Experimental results

By experiment, one obtains for CoCl2(H2O)2 (35Cl nucleus, for Cl, 4 K) a hyperfine field of 27.558 kOe. By experiment, one obtains for Rh2FeSn (Heusler, for Fe, 88 K) a hyperfine field of 296 kOe. Measurements on Co2NbSn (Co site, low temperature, for Co) yield a hyperfine field of 34.6 kOe. By experiment, one obtains for FeOOH (goethite, saturation value, for Fe) a hyperfine field of 506 kOe. By experiment, one obtains for LiFe0.8Mn0.2PO4 (natural mineral, for Fe, 4.2 K) a hyperfine field of 129 kOe. Measurements on Fe2Ti (for Fe, 78 K) yield a hyperfine field of 92 kOe. By experiment, one obtains for CaFe2O4 (extrapolated to 0 K, two octahedral sites unresolved, for Fe, 0 K) a hyperfine field of 485 kOe. Measurements on Gd (for Gd) yield a hyperfine field of 324 kOe. By experiment, one obtains for CrO2 (for Cr, 0 K) a hyperfine field of 152.3 kOe. By experiment, one obtains for Fe3O4 (Fe2+ (II) site, for Fe, 298 K) a hyperfine field of 470 kOe. Measurements on Fe0.3Co0.7 (at 57Fe probe nuclei, for Fe, 0 K) yield a hyperfine field of 365 kOe. By experiment, one obtains for NiFe0.25Cr1.75O4 (polycrystal, spinel, tetrahedral A site, average field, for Ni) a hyperfine field of 560 kOe.